{"formula": "Y2Fe14B (16k2 site, vs alpha-Fe, for Fe, 298 K)", "source": "experimental", "isomer shift [mm/s]": -0.13}
{"formula": "K2OsCl5N (189Os 36.2 keV transition, relative to 189Ir metal source, for Os)", "source": "experimental", "isomer shift [mm/s]": -0.47}
{"formula": "FeCl2(H2O)4 (against stainless steel source at room temperature, for Fe, 77 K)", "source": "experimental", "isomer shift [mm/s]": 1.45}
{"formula": "NaSn2F5 (relative to SnO2, for Sn)", "source": "experimental", "isomer shift [mm/s]": 3.37}
{"formula": "Na2TeO3 (against 125I/Cu, for Te)", "source": "experimental", "isomer shift [mm/s]": 0.17}
{"formula": "CeFe4B4 (R1+eFe4B4 tetragonal (eta phase), relative to iron at room temperature; approximate formula, slight rare-earth excess, for Fe, 300 K)", "source": "experimental", "isomer shift [mm/s]": 0.01}
{"formula": "Cu (relative to alpha-iron; isolated dilute 57Fe impurity atoms implanted in Cu, for Fe, 298 K)", "source": "experimental", "isomer shift [mm/s]": 0.22}
{"formula": "SnO (amorphous, relative to CaSnO3 at room temperature, for Sn, 300 K)", "source": "experimental", "isomer shift [mm/s]": 2.87}